[measured] Ta1.2S2 (6R, composition approximate): unit cell = a = 3.315 Å, c = 36.2 Å